Reported measurements

Experiment gives Pb5Sb4S11 (boulangerite, monoclinic cell) a monoclinic angle β of 100.71 °.
Experiment gives FeWO4 (wolframite) a monoclinic angle β of 90 °.